Researchers measured CdS (vacuum-cleaved surface, with Cu, 298 K) and found that its Schottky barrier for electrons is 0.36 eV. Researchers measured CdSe (vacuum-cleaved surface, with Cu, 298 K) and found that its Schottky barrier for electrons is 0.33 eV. Researchers measured SiC (P63mc, 6H, n-type, primary barrier, before anneal, with Ni) and found that its Schottky barrier for electrons is 1.017 eV. When SiO2 (amorphous, film, thermally grown oxide, with Al) is measured, the Schottky barrier for electrons is 3.15 eV. Researchers measured SiC (4H, transferred CVD graphene contact, zero bias, with C) and found that its Schottky barrier for electrons is 0.91 eV. Researchers measured GaAs (2e+17 carriers per cm³, n-type, cleaned in open air, interfacial native oxide, with Ni) and found that its Schottky barrier for electrons is 0.68 eV. Researchers measured SiC (P63mc, 4H, Si face, zero-field barrier, with Ti) and found that its Schottky barrier for electrons is 0.8 eV. When SiC (P63mc, (0001) face, 4H, annealed at 500 C, with Ti) is measured, the Schottky barrier for electrons is 1.23 eV. Researchers measured Si ((111) face, n-type, chemically prepared surface with residual oxide, after aging, with Ni) and found that its Schottky barrier for electrons is 0.67 eV. Researchers measured GaAs (contact annealed at 800 C for 10 min, interface reacted, with W) and found that its Schottky barrier for electrons is 0.73 eV. When GaAs (approximate, contact annealed at 450-500 C, interface reacted, with Al) is measured, the Schottky barrier for electrons is 0.8 eV. Researchers measured ZnO (n-type, with Cu, 300 K) and found that its Schottky barrier for electrons is 0.45 eV. When GaAs (n-type, typical value, with Cu) is measured, the Schottky barrier for electrons is 0.8 eV. Researchers measured Si (n-type, highest recorded for a metal on Si, with Pt) and found that its Schottky barrier for electrons is 0.9 eV. When GaAs ((110) face, n-type, clean UHV-cleaved surface, after 430 C anneal, with Au, C-V) is measured, the Schottky barrier for electrons is 0.88 eV. Researchers measured SiC (n-type; average where reported values spread, with Ti, 300 K) and found that its Schottky barrier for electrons is 1.1 eV. When Si ((111) face, laterally homogeneous, image-force corrected, with Al) is measured, the Schottky barrier for electrons is 0.79 eV. When ZnS (n-type, highest reported value, with Pt, 300 K) is measured, the Schottky barrier for electrons is 1.84 eV. Researchers measured Si (amorphous, film, glow-discharge deposited, undoped n-type, approximate, with Pd) and found that its Schottky barrier for electrons is 0.94 eV. When Si ((111) face, C2H5-terminated n-Si, with Hg) is measured, the Schottky barrier for electrons is 0.88 eV. When GaAs (n-type; average where reported values spread, with Ti, 300 K) is measured, the Schottky barrier for electrons is 0.84 eV. Researchers measured GaN ((0001) face, laterally homogeneous, image-force corrected, with Au) and found that its Schottky barrier for electrons is 1.05 eV. When Si (n-type, with Pd) is measured, the Schottky barrier for electrons is 0.711 eV. Researchers measured InP (n-type, with Pt) and found that its Schottky barrier for electrons is 0.51 eV. When SiO2 (amorphous, film, metal-SiO2-Si(100) tunnel diodes, oxide 2-4 nm, mean value, with Al) is measured, the Schottky barrier for electrons is 3.2 eV. Researchers measured Si (n-type, highest reported value, with IrSi) and found that its Schottky barrier for electrons is 0.93 eV. Researchers measured SiC (P63mc, film, 4H, n-type epilayer 20 um, ideality factor 1.2, with Ni, 298 K) and found that its Schottky barrier for electrons is 1.6 eV. Researchers measured GaP (n-type, chemically etched surface, with Au, 300 K) and found that its Schottky barrier for electrons is 1.3 eV. When Si ((111) face, clean cleaved surface, with Fe) is measured, the Schottky barrier for electrons is 0.63 eV. When Ge (effective barrier, lowered by P implantation after germanidation and segregation anneal, with NiGe) is measured, the Schottky barrier for electrons is 0.1 eV. When GaAs ((001) face, laterally homogeneous contact, image-force corrected, with Pt) is measured, the Schottky barrier for electrons is 1 eV. Researchers measured GaN (2e+17 carriers per cm³, n-type, with Pt) and found that its Schottky barrier for electrons is 1.1 eV.